formula & method & activation energy of diffusion [eV] \\
\hline
Ti (β, for H, 1173 to 1293 K) & experiment & 0.36599 \\
Si (directionally cast n-type bicrystal, for O, 873 to 1173 K) & experiment & 2.56 \\
Fe (for Ni, 1409 to 1673 K) & experiment & 3.25 \\
Zn (anisotropic, for Zn) & experiment & 0.88 \\
W (for Th) & experiment & 5.2037 \\
Ge (apparent diffusivity, dissociative mechanism, for Ni) & experiment & 0.91 \\